The band gap is 0.7 eV for germanium(II) telluride and 0.15 eV for bismuth telluride.